Task: give the experimental result for UN.
Answer: Poisson's ratio 0.25

Task: give the experimental result for Sn (isotropic).
Answer: Poisson's ratio 0.357

Q: What Poisson's ratio has been measured for GaN (biaxial strain, survey of literature data)?
A: 0.23.

Q: What Poisson's ratio has been measured for (ZrO2)0.88(Y2O3)0.12 (Fm-3m, fluorite, Hill average from single-crystal constants, 298 K)?
A: 0.289.

Task: give the experimental result for GeO2 (amorphous).
Answer: Poisson's ratio 0.21

Task: give the experimental result for Al2O3 (ceramic, commercial sintered alumina, 99.7 wt% Al2O3, density 3.88).
Answer: Poisson's ratio 0.25

Q: What Poisson's ratio has been measured for Be (polycrystal, grade S-200-FH)?
A: 0.08.

Task: give the experimental result for AgCl0.195Br0.805 (Fm-3m, rock salt, Hill average of single-crystal constants, 298 K).
Answer: Poisson's ratio 0.401